Measured properties

Fe (Fm-3m, γ, for Ni, 1203 to 1323 K) | experimental | diffusion prefactor D0 0.77 cm²/s
Ca5(PO4)3F (fluorapatite, chemical diffusion from silicate melt, for Pb, 1173 to 1523 K) | experimental | diffusion prefactor D0 0.035 cm²/s
AgCl (Fm-3m, NaCl type, for Cl, 573 to 673 K) | experimental | diffusion prefactor D0 133 cm²/s
Fe (γ, for N) | experimental | diffusion prefactor D0 0.2 cm²/s
Ta (α, for H, 283 to 473 K) | experimental | diffusion prefactor D0 0.00049 cm²/s
Fe (Im-3m, polycrystal, α, for Cr, 1070 to 1150 K) | experimental | diffusion prefactor D0 8.52 cm²/s
Cu0.72Zn0.28 (α, chemical interdiffusion coefficient, for Zn, 973 to 1183 K) | experimental | diffusion prefactor D0 1.7 cm²/s
GaAs (for Se, 700 to 1250 K) | experimental | diffusion prefactor D0 3000 cm²/s
Fe (γ (fcc), for C) | experimental | diffusion prefactor D0 0.07 cm²/s
Au (polycrystal, for Au, 977 to 1321 K) | experimental | diffusion prefactor D0 0.091 cm²/s
Cu (for Ge, 975 to 1288 K) | experimental | diffusion prefactor D0 0.4 cm²/s
Ag (for Fe) | experimental | diffusion prefactor D0 2.42 cm²/s
KCl (vacancy-pair contribution only, for Cl) | experimental | diffusion prefactor D0 5150 cm²/s
V (for V, 1815 to 2115 K) | experimental | diffusion prefactor D0 173 cm²/s
Ge (low-defect crystal, for Co, 1023 to 1123 K) | experimental | diffusion prefactor D0 0.16 cm²/s
Ge (low dopant concentration, for In) | experimental | diffusion prefactor D0 33 cm²/s
AgBr (for Cd, 573 to 678 K) | experimental | diffusion prefactor D0 10000 cm²/s
Ni (below Curie point, for D, 523 to 623 K) | experimental | diffusion prefactor D0 0.00415 cm²/s
Zr0.48Nb0.52C0.9 (for Nb, 2500 to 3100 K) | experimental | diffusion prefactor D0 51 cm²/s
CoO (Fm-3m, rock salt, in 0.21 atm O2, for O, 1448 to 1833 K) | experimental | diffusion prefactor D0 50 cm²/s
Al2O3 (ceramic, tritium, Lucalox ceramic, for H, 873 to 1273 K) | experimental | diffusion prefactor D0 39.8 cm²/s
NaCl (heavily doped with ZnCl2, for Zn, 823 to 1053 K) | experimental | diffusion prefactor D0 0.00015 cm²/s
Al2O3 (α, intrinsic, for O, 1873 to 2073 K) | experimental | diffusion prefactor D0 1900 cm²/s
Pd (self-diffusion, for Pd) | experimental | diffusion prefactor D0 0.21 cm²/s